formula, source, unit cell
"AgCd2GaTe4 (F-43m, sphalerite type)", experimental, a = 6.375 Å
K5Cr10F31, experimental, "a = 21.576 Å, b = 7.608 Å, c = 32.865 Å"
"K2CrO4 (tarapacaite, Pmcn setting)", experimental, "a = 5.92 Å, c = 7.61 Å"
"PbBa0.7Sr1.3EuCeCu3O9 (polycrystal, Pb2222, tetragonal, quenched into liquid N2)", experimental, "a = 3.854 Å, c = 16.374 Å"